Reported measurements

## ZnSe (bulk 3D crystal)
Measured results
cohesive energy: 2.6 eV per atom

## CdBr2
Measured results
cohesive energy: 2.3 eV per atom

## Al2O3 (atomization enthalpy at 298 K, 298 K)
Measured results
cohesive energy: 6.4 eV per atom

## Pr (hexagonal)
Measured results
cohesive energy: 3.7 eV per atom

## In2O3
Measured results
cohesive energy: 4.5 eV per atom

## Al (heat of vaporization at room temperature, 298 K)
Measured results
cohesive energy: 3.2 eV per atom

## Mg (P63/mmc, hcp)
Measured results
cohesive energy: 1.5 eV per atom

## MoO2 (atomization enthalpy at 298 K, from measured heats, 298 K)
Measured results
cohesive energy: 6 eV per atom